Experimental results

InP (F-43m, sphalerite, direct, 300 K) by measurement -> band gap 1.35 eV
GaSb (lightly doped, 300 K) by measurement -> band gap 0.7 eV
CdSe (P63mc, wurtzite, direct, 300 K) by measurement -> band gap 1.73 eV
SiC (F-43m, 3C, 298 K) by measurement -> band gap 2.39 eV
Si by measurement -> band gap 1.15 eV
AlN (direct, 300 K) by measurement -> band gap 6.14 eV
BaTiO3 by measurement -> band gap 3.1 eV
GaN (film, two-dimensional, 1.3 nm thick) by measurement -> band gap 3.3 eV
Al0.47In0.53As (300 K) by measurement -> band gap 1.46 eV
Rb2Hg6S7 by measurement -> band gap 1.55 eV
InAs (direct, unstrained) by measurement -> band gap 0.36 eV
Ba2.62Pb1.38Sb4S10 by measurement -> band gap 1.64 eV